N (solid, isothermal, 77 K) was studied experimentally, and its bulk modulus equals 1.2 GPa. As measured, BN (hexagonal, isothermal) is found to have a bulk modulus of 18 GPa. C (diamond) was studied experimentally, and its bulk modulus equals 456 GPa. Pd was studied experimentally, and its bulk modulus equals 184 GPa. As measured, CsI is found to have a bulk modulus of 13 GPa. Ar (solid) was studied experimentally, and its bulk modulus equals 2.9 GPa. ZrC (Fm-3m, rock salt, from measured single-crystal elastic constants) was studied experimentally, and its bulk modulus equals 223 GPa. As measured, BeO (P63mc, room temperature or extrapolated to static limit) is found to have a bulk modulus of 220 GPa. As measured, Zr (isothermal, 500 K) is found to have a bulk modulus of 93 GPa. As measured, Cu (zero-temperature value, 0 K) is found to have a bulk modulus of 142 GPa. LuH3 (fcc, high-pressure phase, extrapolated to zero pressure, pressure derivative fixed at 4) was studied experimentally, and its bulk modulus equals 89 GPa. TbMnO3 (Pnma, powder, orthorhombic distorted perovskite, Birch-Murnaghan fit, 298 K) was studied experimentally, and its bulk modulus equals 188 GPa. Mg1.8Fe0.2SiO4 (olivine, adiabatic, isotropic average, 600 K) was studied experimentally, and its bulk modulus equals 124 GPa. As measured, ZnSe (F-43m, zincblende) is found to have a bulk modulus of 58 GPa. As measured, MgSiO3 (perovskite, 298 K) is found to have a bulk modulus of 262 GPa. SrO (Fm-3m, rock salt, adiabatic, 300 K) was studied experimentally, and its bulk modulus equals 82 GPa. As measured, Pt is found to have a bulk modulus of 279 GPa. TiZrInC was studied experimentally, and its bulk modulus equals 131 GPa. CuGaS2 was studied experimentally, and its bulk modulus equals 94 GPa. As measured, Al (isothermal, commercial-purity Al 1060, 293 K) is found to have a bulk modulus of 74 GPa. As measured, GaSb is found to have a bulk modulus of 57 GPa. CaMg(CO3)2 (dolomite) was studied experimentally, and its bulk modulus equals 94 GPa. RbCl (Fm-3m, NaCl structure, 298 K) was studied experimentally, and its bulk modulus equals 16 GPa. As measured, Al2O3 (ceramic, commercial grade AD-999, 298 K) is found to have a bulk modulus of 228 GPa. Pr was studied experimentally, and its bulk modulus equals 31 GPa. As measured, Ge (cubic, from single-crystal elastic constants, 573 K) is found to have a bulk modulus of 73 GPa. Mg0.923Si0.923Al0.154O3 (perovskite, K' fixed at 4, argon medium) was studied experimentally, and its bulk modulus equals 224 GPa. As measured, PbS (adiabatic, 298 K) is found to have a bulk modulus of 62 GPa. As measured, TiO2 (P42/mnm, powder, rutile, isothermal, K' assumed 4) is found to have a bulk modulus of 203 GPa. As measured, RbCl (Fm-3m, rock salt, adiabatic, 295 K) is found to have a bulk modulus of 16 GPa. As measured, LiPO3 (amorphous, 293 K) is found to have a bulk modulus of 35 GPa. As measured, Ba (isothermal) is found to have a bulk modulus of 8.9 GPa.